Reported measurements

composition & method & reflectance [%] \\
\hline
CuPtBiS3 (P212121, at 470 nm, lisiguangite, R2, in air; natural, about 14% Pd on Pt site) & experiment & 37 \\
Ga (at 589 nm, derived from measured n and k) & experiment & 71 \\
NiAs2 (Pnnm, polycrystal, at 600 nm, rammelsbergite, mean, unpolarised, in air) & experiment & 57 \\
SnO2 (cassiterite, white light (3050 K source), relative to pyrite 54.5%, mean over orientations, 298 K) & experiment & 12 \\